Values from experiment

In the laboratory, Al (film, at 400 nm, freshly evaporated opaque coating) shows a reflectance of 89 %.
According to lab measurements, Cu6Fe2SnS8 (P-4m2, at 400 nm, mawsonite, R2, polished section) has a reflectance of 12.2 %.
According to lab measurements, MnS (Fm-3m, at 640 nm, alabandite) has a reflectance of 21.5 %.
In the laboratory, CdTe (at 253 nm) shows a reflectance of 39 %.
In the laboratory, CuAsS (Pna21, at 640 nm, lautite, R2, higher polarised reflectance) shows a reflectance of 31.5 %.
In the laboratory, Cu (film, at 1060 nm, evaporated in high vacuum, 298 K) shows a reflectance of 98.5 %.
According to lab measurements, FeAsS (at 700 nm, arsenopyrite, along a) has a reflectance of 53.15 %.
In the laboratory, Ag2HgS2 (P21/c, at 640 nm, imiterite, R1, lower of two polarised values) shows a reflectance of 28.5 %.
According to lab measurements, NiAs (at 580 nm, nickeline, R1, polarised minimum) has a reflectance of 53.5 %.
In the laboratory, NiTeSe (P-3m1, at 700 nm, kitkaite, R2, higher of the anisotropic pair) shows a reflectance of 64.8 %.
In the laboratory, Mg0.605Al0.395 (film, at 375 nm, δ, vaporized on glass, 298 K) shows a reflectance of 70 %.
According to lab measurements, Au (at 1000 nm) has a reflectance of 96 %.
In the laboratory, Rh (film, at 10000 nm, freshly evaporated opaque film) shows a reflectance of 97.6 %.
According to lab measurements, FeS2 (Pa-3, pyrite, green light) has a reflectance of 54 %.
In the laboratory, TlI (at 23000 nm, residual-ray band) shows a reflectance of 17.4 %.
According to lab measurements, FeCr2S4 (Fd-3m, at 580 nm, daubréelite) has a reflectance of 32.9 %.